compound, source, unit cell
"OsP2 (powder, C18)", measured, "a = 5.1 Å, b = 5.9 Å, c = 2.92 Å"
"Mn2.7Co0.3GaC (Pm-3m, ceramic, cubic perovskite)", measured, a = 3.88 Å
"Ba10(AsO4)6F2 (P63/m, apatite)", measured, "a = 10.41 Å, c = 7.83 Å"
Tl4SnS4 (monoclinic), measured, c = 15.33 Å
"YZn (Pm-3m, CsCl type, 298 K)", measured, a = 3.58 Å
Ag2O (cP6), measured, a = 4.73 Å
"Cu0.5Al2.5S4 (Fd-3m, spinel)", measured, a = 9.96 Å
"LiYF4 (I41/a, scheelite)", measured, "a = 5.17 Å, c = 10.74 Å"